SnS2 (hexagonal) | lab-measured | density 4.5 g/cm³